The band gap is 3.5 eV for Sm2Ti2O7 and 1.5 eV for Sm2Mn3Sb4S12.